Values from experiment

According to lab measurements, CaZr4P6O24 (ceramic, sintered at 1673 K for 1 h after drying, 293 to 1073 K) has a linear thermal expansion coefficient of -2.33 10⁻⁶/K.

In the laboratory, UN (Fm-3m, rock-salt, 1273 K) shows a linear thermal expansion coefficient of 8.9 10⁻⁶/K.

In the laboratory, SiO2 (quartz (trigonal), in the basal plane, 298 K) shows a linear thermal expansion coefficient of 13.71 10⁻⁶/K.

According to lab measurements, Pt0.552Rh0.448 (30 wt% Rh, 293 to 873 K) has a linear thermal expansion coefficient of 8.8 10⁻⁶/K.

In the laboratory, Si (film, polycrystalline film, approximate) shows a linear thermal expansion coefficient of 2.8 10⁻⁶/K.

According to lab measurements, TaC (2273 K) has a linear thermal expansion coefficient of 8.5 10⁻⁶/K.

In the laboratory, SiO2 (amorphous, pure fused silica, annealed, 293 to 573 K) shows a linear thermal expansion coefficient of 0.58 10⁻⁶/K.

According to lab measurements, Al2O3 (corundum, 99% Al2O3, 273 to 373 K) has a linear thermal expansion coefficient of 6.5 10⁻⁶/K.

According to lab measurements, Al6Si2O13 (ceramic, mullite, 1500 K) has a linear thermal expansion coefficient of 6.5 10⁻⁶/K.

In the laboratory, Mg2Al4Si5O18 (ceramic, cordierite, synthesised from chlorite and kaolin at 1320 C, 295 to 1073 K) shows a linear thermal expansion coefficient of 1.8 10⁻⁶/K.

According to lab measurements, Al2O3 (ceramic, 99.5% alumina, commercial grade, 298 to 773 K) has a linear thermal expansion coefficient of 7.3 10⁻⁶/K.

According to lab measurements, Fe83B17 (amorphous, Invar behaviour, ferromagnetic state, 200 to 600 K) has a linear thermal expansion coefficient of 0 10⁻⁶/K.

In the laboratory, NbB2 shows a linear thermal expansion coefficient of 8.2 10⁻⁶/K.

In the laboratory, Ta2O5 (β) shows a linear thermal expansion coefficient of 2 10⁻⁶/K.

In the laboratory, Sb (mean from 0 °C, along c, 273.15 to 473.15 K) shows a linear thermal expansion coefficient of 19 10⁻⁶/K.

In the laboratory, AlPO4 (powder, low-cristobalite, along b) shows a linear thermal expansion coefficient of 27.2 10⁻⁶/K.

According to lab measurements, Si3N4 (amorphous, film, LPCVD, 4-8 at% H) has a linear thermal expansion coefficient of 1.6 10⁻⁶/K.

In the laboratory, SiC (reinforcement) shows a linear thermal expansion coefficient of 4 10⁻⁶/K.

According to lab measurements, Ir (100 K) has a linear thermal expansion coefficient of 4 10⁻⁶/K.

According to lab measurements, Co (approximate value, 298 K) has a linear thermal expansion coefficient of 12 10⁻⁶/K.

In the laboratory, TaC0.984 (γ, 298 to 771 K) shows a linear thermal expansion coefficient of 6.29 10⁻⁶/K.

According to lab measurements, C (Fd-3m, diamond, natural diamond) has a linear thermal expansion coefficient of 1.1 10⁻⁶/K.

In the laboratory, La0.4Sr0.6Co0.8Fe0.2O3 (perovskite, 373 to 923 K) shows a linear thermal expansion coefficient of 16.2 10⁻⁶/K.

In the laboratory, Pt0.798Ir0.202 (20 wt% Ir, 273 to 1273 K) shows a linear thermal expansion coefficient of 9.6 10⁻⁶/K.

According to lab measurements, SrAl2Si2O8 (monocelsian) has a linear thermal expansion coefficient of 3 10⁻⁶/K.

In the laboratory, BeO (ceramic, 99.5% pure, 73 to 298 K) shows a linear thermal expansion coefficient of 2.4 10⁻⁶/K.

In the laboratory, PbTe (Fm-3m, rock-salt, 300 K) shows a linear thermal expansion coefficient of 20 10⁻⁶/K.

In the laboratory, H2O (ice, 263 to 273 K) shows a linear thermal expansion coefficient of 50.7 10⁻⁶/K.

In the laboratory, SiO2 (amorphous, silica substrate) shows a linear thermal expansion coefficient of 0.55 10⁻⁶/K.

According to lab measurements, CaF2 (mean over unstated temperature range) has a linear thermal expansion coefficient of 24 10⁻⁶/K.

According to lab measurements, Cu (polycrystal, rolled, 99.9% Cu, 293 to 573 K) has a linear thermal expansion coefficient of 17.6 10⁻⁶/K.

In the laboratory, U (β, mean over β stability range, along c) shows a linear thermal expansion coefficient of 5.6 10⁻⁶/K.